NH4HCO3 (decomposition begins at 36-60 C) | lab-measured | melting point 108 °C
CaF2 (Eu-doped) | lab-measured | melting point 1400 °C
SeO2 (sealed tube) | lab-measured | melting point 340 °C
Al2Se3 | lab-measured | melting point 950 °C
P4S7 (congruent) | lab-measured | melting point 308 °C
Np (γ, bcc) | lab-measured | melting point 637 °C
NaSb (P21/c, monoclinic) | lab-measured | melting point 465 °C
AlN (in inert gas) | lab-measured | melting point 2800 °C
MoC | lab-measured | melting point 2570 °C
H2SeO4 | lab-measured | melting point 57 °C
S (orthorhombic, metastable at melting point) | lab-measured | melting point 113 °C
FeCl3 | lab-measured | melting point 308 °C
FeNd(BO2)6 | lab-measured | melting point 1090 °C
NH4AlCl4 | lab-measured | melting point 304 °C
Ir (fcc) | lab-measured | melting point 2450 °C
SiCl4 | lab-measured | melting point -70 °C